Experimental results

Sn (I41/amd, β, tetragonal, for Sn, in the basal plane) by measurement -> activation energy of diffusion 105 kJ/mol
Ni (below Curie temperature, for H) by measurement -> activation energy of diffusion 39.36 kJ/mol
Cu (for Ru, 1221 to 1335 K) by measurement -> activation energy of diffusion 257 kJ/mol
Ag (fcc, high-temperature part of curved Arrhenius plot, for Ag, 594 to 994 K) by measurement -> activation energy of diffusion 218.1 kJ/mol
Cu (polycrystal, for Cu, 1005 to 1145 K) by measurement -> activation energy of diffusion 210 kJ/mol
Ag (fcc, first term of two-exponential fit, for Ag, 594 to 994 K) by measurement -> activation energy of diffusion 169.8 kJ/mol
Ca5(PO4)3F (apatite, for He) by measurement -> activation energy of diffusion 152.04 kJ/mol
Cu (for Sb) by measurement -> activation energy of diffusion 176 kJ/mol
Pr (for Zn, 880 to 1040 K) by measurement -> activation energy of diffusion 104 kJ/mol
Fe (α (bcc), for N) by measurement -> activation energy of diffusion 76 kJ/mol
CsCl (for Cs) by measurement -> activation energy of diffusion 130 kJ/mol
Ni (for Ag, 1053 to 1326 K) by measurement -> activation energy of diffusion 292.7 kJ/mol
Nb (below 223 K, for H) by measurement -> activation energy of diffusion 6.5 kJ/mol
Y3Al5O12 (for O, 1463 to 1763 K) by measurement -> activation energy of diffusion 315 kJ/mol
Al2O3 (for Pu, 1473 to 1723 K) by measurement -> activation energy of diffusion 595.4 kJ/mol
Hf (P63/mmc, α, hcp, self-diffusion, for Hf, in the basal plane) by measurement -> activation energy of diffusion 349 kJ/mol
Ag0.864Cd0.136 (for Ag, 773 to 1173 K) by measurement -> activation energy of diffusion 171.5 kJ/mol
Ag0.9948Pb0.0052 (polycrystal, for Pb, 973 to 1073 K) by measurement -> activation energy of diffusion 162 kJ/mol
Fe0.841Cr0.159 (for Cr) by measurement -> activation energy of diffusion 238.5 kJ/mol
NaCl (best fit to diffusion data, for Cl) by measurement -> activation energy of diffusion 217 kJ/mol
Cu (dilute, for Au) by measurement -> activation energy of diffusion 206 kJ/mol
Fe3O4 (for Fe, 1123 to 1348 K) by measurement -> activation energy of diffusion 351.7 kJ/mol
Fe (Im-3m, α, for Cr) by measurement -> activation energy of diffusion 247 kJ/mol
Al (polycrystal, for Sb, 721 to 893 K) by measurement -> activation energy of diffusion 121.7 kJ/mol
U (beta, for U, 963 to 1023 K) by measurement -> activation energy of diffusion 176 kJ/mol
Cr (for Cr, 1073 to 2093 K) by measurement -> activation energy of diffusion 442 kJ/mol
Ag3Sn (polycrystal, for Ag, 473 to 673 K) by measurement -> activation energy of diffusion 93.8 kJ/mol
Zn (for Zn) by measurement -> activation energy of diffusion 86 kJ/mol
Pb (fcc, for Pb, 470 to 573 K) by measurement -> activation energy of diffusion 106.8 kJ/mol
Ni (interdiffusion, dilute limit, for Cu, 1038 to 1339 K) by measurement -> activation energy of diffusion 257.9 kJ/mol
(NH4)3PMo12O40 (14.5 um particles, slow stage of exchange, for K) by measurement -> activation energy of diffusion 42.6 kJ/mol
W (for O) by measurement -> activation energy of diffusion 261.26 kJ/mol